In the laboratory, MgAl2O4 (Fd-3m, ceramic, spinel, HIP at 1500 C, grain size 2.2 um) shows a Young's modulus of 285 GPa.
In the laboratory, Al2O3 (polycrystal, polycrystalline fibre, approximate) shows a Young's modulus of 379 GPa.
In the laboratory, Y2SiO5 shows a Young's modulus of 123 GPa.
In the laboratory, Al2O3 (ceramic) shows a Young's modulus of 366 GPa.
In the laboratory, Si3N4 shows a Young's modulus of 385 GPa.
According to lab measurements, Si (along [110]) has a Young's modulus of 163 GPa.
According to lab measurements, Be (polycrystal, mirror-grade, indicative value, 298 K) has a Young's modulus of 287 GPa.
In the laboratory, Re shows a Young's modulus of 461 GPa.
According to lab measurements, SiO2 (amorphous, vitreous silica, under 100 ppm water, 473 K) has a Young's modulus of 75 GPa.
According to lab measurements, Cu (polycrystal, annealed oxygen-free copper, dynamic modulus, 4 K) has a Young's modulus of 138 GPa.
In the laboratory, Ni (polycrystal, commercially pure low-carbon nickel, grade Ni201, 299 K) shows a Young's modulus of 207 GPa.
In the laboratory, NbC (polycrystal, dense surface layer on iron) shows a Young's modulus of 505 GPa.
According to lab measurements, Cu0.7Zn0.3 (298 K) has a Young's modulus of 101 GPa.
In the laboratory, Al2O3 (R-3c, ceramic, corundum, sintered) shows a Young's modulus of 358 GPa.
According to lab measurements, Zr0.85Y0.15O1.925 (Fm-3m, polycrystal, fluorite, 298 K) has a Young's modulus of 233 GPa.
According to lab measurements, Si ((111) face, in-plane modulus of (111) plane, from elastic compliances) has a Young's modulus of 169 GPa.
In the laboratory, W (wire) shows a Young's modulus of 407 GPa.
According to lab measurements, PbSe (from measured sound speeds, 300 K) has a Young's modulus of 65 GPa.
According to lab measurements, Ni (99.7% purity, 473 K) has a Young's modulus of 206 GPa.
In the laboratory, NbC (polycrystal, C/Nb 0.97, extrapolated to zero porosity, 298 K) shows a Young's modulus of 510 GPa.
According to lab measurements, SiO2 (amorphous, fused silica) has a Young's modulus of 71 GPa.
In the laboratory, Na6Si8O19 (amorphous) shows a Young's modulus of 56 GPa.
According to lab measurements, C (monolayer, graphene, free-standing, defect-free, in the basal plane) has a Young's modulus of 1000 GPa.
In the laboratory, Co (P63/mmc, hexagonal close-packed (ε)) shows a Young's modulus of 209 GPa.
According to lab measurements, MgO (ceramic, approximate, 298 K) has a Young's modulus of 270 GPa.
In the laboratory, MoSi2 shows a Young's modulus of 407 GPa.
According to lab measurements, Hf (294 K) has a Young's modulus of 136 GPa.
In the laboratory, Ge (Poisson's ratio taken as 0.33) shows a Young's modulus of 120 GPa.
In the laboratory, MgAl2O4 (ceramic, spinel, sintered, 3-10% porosity) shows a Young's modulus of 240 GPa.
According to lab measurements, Co0.4930Al0.5030 (Pm-3m, polycrystal, B2, 998 K) has a Young's modulus of 241 GPa.
In the laboratory, SiB6 (orthorhombic) shows a Young's modulus of 330 GPa.
According to lab measurements, Al3Sc (Pm-3m, L1_2, 298 K) has a Young's modulus of 166 GPa.